| formula | quadrupole splitting [mm/s], lab-measured |
|---|---|
| Eu2BaZnO5 (powder, dilute Fe dopant at Zn site, for Fe) | 0.79 |
| Li0.86Fe0.05Ta0.95S2 (P-3m1, powder, 1T, doublet 1 of 2, for Fe, 298 K) | 0.9 |
| Mg3Si4O10(OH)2 (talc, Fe2+ impurity on M2 site, for Fe, 298 K) | 2.6 |
| YBa2(Cu0.985Fe0.015)3O7 (123, doublet 3, octahedral site, 9% area; oxygen content 7-δ, for Fe, 298 K) | 0.52 |
| CaZrTi1.2Nb0.4Fe0.4O7 (polycrystal, zirconolite, five-coordinate Fe3+ site, for Fe, 298 K) | 2.35 |
| Fe2Nb (P63/mmc, C14, for Fe, 4.2 K) | 0.37 |
| Fe(OH)3 (second of two doublets, for Fe, 300 K) | 0.85 |
| NaFe3(SO4)2(OH)6 (jarosite, for Fe) | 1.1 |
| Na1.8Ca0.1Fe4.6Mg0.3Si8O22(OH)2 (amphibole, octahedral Fe2+, area fraction 0.36, for Fe, 298 K) | 2.87 |
| Yb5Fe2B6 (Fe2 on R 3a site, for Fe, 80 K) | 0.21 |
| Fe4(OH)8Cl(H2O)1.5 (chloride green rust, Fe2+ site, first of two, for Fe, 78 K) | 2.88 |
| InP (dilute 129I impurity from implanted 129mTe, as-implanted non-substitutional site, for I, 4.2 K) | 2.59 |